Reported measurements

- Fe0.923Si0.077: resistivity (experimental) 57 μΩ cm
- Pd (99.5% purity): resistivity (experimental) 10.8 μΩ cm
- Na0.296Pb0.704 (β, 473 K): resistivity (experimental) 104 μΩ cm
- CoSi2 (film, co-sputtered thin film, 298 K): resistivity (experimental) 25 μΩ cm
- Pt0.823Ru0.177 (alloy wire, composition converted from percent taken as weight, 293 K): resistivity (experimental) 42 μΩ cm
- Pd (fcc, 298 K): resistivity (experimental) 10.2 μΩ cm
- U (polycrystal, α, 99.86% pure, rolled strip annealed 8 h at 600 °C, 273 K): resistivity (experimental) 28.3 μΩ cm
- Pd (Fm-3m, fcc, 295 K): resistivity (experimental) 10.5 μΩ cm
- C (P63/mmc, graphite, approximate value, along c): resistivity (experimental) 10000 μΩ cm
- Mg (at standard temperature, along c): resistivity (experimental) 3.78 μΩ cm
- Al (conductivity, rounded to integer): resistivity (experimental) 2.63 μΩ cm
- Fe74Si16.5Al9.5 (film, approximate value): resistivity (experimental) 50 μΩ cm
- Ta (293 K): resistivity (experimental) 12.95 μΩ cm
- YbNi4P2 (along [110], 300 K): resistivity (experimental) 70 μΩ cm
- Sc (P63/mmc, polycrystal, hcp, recommended average, 100 K): resistivity (experimental) 12 μΩ cm
- Ni (99.95% Ni + Co, 293 K): resistivity (experimental) 6.84 μΩ cm
- OsO2 (approximate, 300 K): resistivity (experimental) 60 μΩ cm
- Au (conductivity, 99.9% pure, 467.7 K): resistivity (experimental) 3.77 μΩ cm
- Zr (273 K): resistivity (experimental) 40.5 μΩ cm
- NbCoSb (polycrystal, 6e+21 carriers per cm³, half-Heusler, hot pressed at 1000 C, 94% dense, 298 K): resistivity (experimental) 285 μΩ cm
- Pt (conductivity, 673 K): resistivity (experimental) 26 μΩ cm
- HfB2 (293 K): resistivity (experimental) 15.8 μΩ cm
- Sn (β, 293 K): resistivity (experimental) 11.5 μΩ cm
- Ag0.890Al0.110 (3 wt% Al, homogeneous solid solution, 273 K): resistivity (experimental) 15.4 μΩ cm